- ZnSe (at 5000 nm, CVD material): refractive index (experimental) 2.429
- CsBr (rounded value): refractive index (experimental) 1.7
- ZrSiO4 (at 590 nm, zircon, high zircon, in the basal plane): refractive index (experimental) 1.96
- CaCO3 (Pnma, at 486 nm, aragonite, middle principal value): refractive index (experimental) 1.69